Values from experiment

As measured, MgO (ceramic) is found to have a density of 3.56 g/cm³.
Na3AsS4(H2O)8 was studied experimentally, and its density equals 1.79 g/cm³.
CuInTe2 (I-42d, chalcopyrite) was studied experimentally, and its density equals 6.1 g/cm³.
As measured, Ar (solid, cryogenic solid) is found to have a density of 1.65 g/cm³.
AlO(OH) (diaspore) was studied experimentally, and its density equals 3.41 g/cm³.
N2H5NO3 (solid) was studied experimentally, and its density equals 1.66 g/cm³.
As measured, Ta (polycrystal, wire) is found to have a density of 16.8 g/cm³.
Al (rolled, 293 K) was studied experimentally, and its density equals 2.7 g/cm³.